Reported measurements

## Al (99.99% pure, annealed, 273 to 373 K)
Experimental results
thermal conductivity: 244 W/(m K)

## YAlO3 (Pnma, orthorhombic, doped with 1 at% Nd)
Experimental results
thermal conductivity: 9.1 W/(m K)

## Yb0.12Y2.88Al5O12 (201 K)
Experimental results
thermal conductivity: 11.8 W/(m K)

## Ca10Mg2Al4Si9O34(OH)4 (idocrase, 298 K)
Experimental results
thermal conductivity: 2.52 W/(m K)

## Si (fcc lattice, 298 K)
Experimental results
thermal conductivity: 148 W/(m K)

## SiO2 (quartz, laboratory mineral value)
Experimental results
thermal conductivity: 7.8 W/(m K)

## Pu (ε, 773 K)
Experimental results
thermal conductivity: 12.1 W/(m K)

## AgCl (smoothed by polynomial fit in temperature, 373 K)
Experimental results
thermal conductivity: 1.052 W/(m K)

## ThO2 (sample density 9.11 g/cm3, 400 K)
Experimental results
thermal conductivity: 10.2 W/(m K)

## La0.9Sr0.1CoO3 (300 K)
Experimental results
thermal conductivity: 1.5 W/(m K)

## ZrW2O8 (298 K)
Experimental results
thermal conductivity: 0.8 W/(m K)

## TiO2 (ceramic, 2% porosity, 300 K)
Experimental results
thermal conductivity: 8.4 W/(m K)

## Cd (hcp, 300 K)
Experimental results
thermal conductivity: 96.8 W/(m K)

## BeO (ceramic)
Experimental results
thermal conductivity: 216 W/(m K)

## SiO2 (amorphous, 83 K)
Experimental results
thermal conductivity: 0.661 W/(m K)

## Al2O3 (approximate rounded value, 1300 K)
Experimental results
thermal conductivity: 10 W/(m K)

## Be (P63/mmc, polycrystal, hcp, electrolytic Be, pressed, 273 K)
Experimental results
thermal conductivity: 148.6 W/(m K)

## KF (sample pressed at 8000 atm, 273 K)
Experimental results
thermal conductivity: 7.1 W/(m K)

## ZrO2 (ceramic, 3-10% porosity, 1273 K)
Experimental results
thermal conductivity: 2.09 W/(m K)

## Ti (293 to 373 K)
Experimental results
thermal conductivity: 18 W/(m K)

## MoS2 (monolayer, exfoliated, in the basal plane, 300 K)
Experimental results
thermal conductivity: 34.5 W/(m K)

## Zr0.924Y0.076O1.962 (ceramic, fluorite, 7 wt% Y2O3 in ZrO2, 973 K)
Experimental results
thermal conductivity: 2.3 W/(m K)

## Re (400 K)
Experimental results
thermal conductivity: 46 W/(m K)

## TiO2 (ceramic, sintered, 373 K)
Experimental results
thermal conductivity: 6.28 W/(m K)